Experimental results

Measurements on Ar (solid, 45 K) yield a Debye temperature of 90 K. By experiment, one obtains for KI (Fm-3m, NaCl structure, near 0 K, calorimetric, 0 K) a Debye temperature of 132 K. Measurements on Al70Pd21Mn9 (icosahedral quasicrystal, from T^3 coefficient, calorimetric) yield a Debye temperature of 467 K. By experiment, one obtains for Mo0.42Re0.58 (σ, calorimetric) a Debye temperature of 351 K. Measurements on Mn2SiO4 (Pnma, olivine, Hill average of single-crystal constants, elastic, 298 K) yield a Debye temperature of 535.2 K. By experiment, one obtains for Si a Debye temperature of 658 K. By experiment, one obtains for Hf (calorimetric) a Debye temperature of 215 K. By experiment, one obtains for Rh (Fm-3m, fcc, low-temperature limit, calorimetric) a Debye temperature of 500 K.